Laboratory data

Researchers measured CdSe (density-of-states, 298 K) and found that its hole mass is 1.51 m_e.
Researchers measured GaSb (F-43m, zincblende, light holes, 30 K) and found that its hole mass is 0.042 m_e.
When GaP (heavy holes) is measured, the hole mass is 0.45 m_e.
Researchers measured InP (F-43m, zincblende) and found that its hole mass is 0.64 m_e.
Researchers measured Cu2Se (300 K) and found that its hole mass is 0.5 m_e.
Researchers measured CdSnAs2 (density-of-states, uppermost valence band) and found that its hole mass is 0.5 m_e.
When GaP is measured, the hole mass is 0.6 m_e.
When PbTe (band edge, transverse, 4 K) is measured, the hole mass is 0.022 m_e.
When GaSb (F-43m, zincblende, B parallel to [110], heavy holes, 30 K) is measured, the hole mass is 0.36 m_e.
Researchers measured GaAs (F-43m, zincblende, heavy hole, along [111]) and found that its hole mass is 0.75 m_e.
Researchers measured GaN (300 K) and found that its hole mass is 0.74 m_e.
Researchers measured Ge (Fd-3m, diamond, B parallel to [110], light holes, 4 K) and found that its hole mass is 0.043 m_e.
Researchers measured CuI (from emission band temperature shift) and found that its hole mass is 2.4 m_e.
Researchers measured GaAs (light holes) and found that its hole mass is 0.1 m_e.
Researchers measured GaSb (lightly doped, 300 K) and found that its hole mass is 0.39 m_e.
Researchers measured Si (Fd-3m, diamond, 300 K) and found that its hole mass is 0.52 m_e.